Reported measurements

Measurements on NbC (face-centred cubic) yield a formation enthalpy of -140.6 kJ/mol.
Measurements on CaMgSi2O6 (diopside, converted from high-temperature calorimetric value, 298 K) yield a formation enthalpy of -3198.6 kJ/mol.
Measurements on ZnSO4(H2O)7 (298 K) yield a formation enthalpy of -3077.8 kJ/mol.
Measurements on PrNi5 (298 K) yield a formation enthalpy of -161 kJ/mol.
By experiment, one obtains for La2O3 a formation enthalpy of -1910 kJ/mol.
By experiment, one obtains for CaO (Fm-3m, lime, 298.15 K) a formation enthalpy of -634.92 kJ/mol.
By experiment, one obtains for K2O3 (298.15 K) a formation enthalpy of -523 kJ/mol.
By experiment, one obtains for AuI (298 K) a formation enthalpy of -0.8 kJ/mol.
By experiment, one obtains for ZnO (298 K) a formation enthalpy of -348.11 kJ/mol.
By experiment, one obtains for CdTe (β) a formation enthalpy of -100 kJ/mol.
By experiment, one obtains for CaAl4O7 (298 K) a formation enthalpy of -4025.8 kJ/mol.
By experiment, one obtains for SrH2 (orthorhombic, 298 K) a formation enthalpy of -180.5 kJ/mol.
Measurements on SrBr2(H2O)6 (298.15 K) yield a formation enthalpy of -2528 kJ/mol.
Measurements on Ca4Fe2(CO3)(OH)12(H2O)6 (298 K) yield a formation enthalpy of -7485 kJ/mol.
Measurements on Pr6O11 (constant-enthalpy free-energy fit from 298 K, 298 K) yield a formation enthalpy of -5749 kJ/mol.
By experiment, one obtains for NaSCN (298 K) a formation enthalpy of -175 kJ/mol.
By experiment, one obtains for MgCr2O4 (Fd-3m, spinel, 298 K) a formation enthalpy of -1771.1 kJ/mol.
By experiment, one obtains for H3PO4 (298 K) a formation enthalpy of -1266.9 kJ/mol.
Measurements on CrI2 (298 K) yield a formation enthalpy of -156.9 kJ/mol.
Measurements on CuSO4(H2O) yield a formation enthalpy of -1085.8 kJ/mol.
Measurements on GaP (cubic) yield a formation enthalpy of -102 kJ/mol.
Measurements on Fe2P (298 K) yield a formation enthalpy of -160.2 kJ/mol.
By experiment, one obtains for SrCl2(H2O)6 (298.15 K) a formation enthalpy of -2628.7 kJ/mol.
By experiment, one obtains for Mn2TiO4 (298 K) a formation enthalpy of -1753.1 kJ/mol.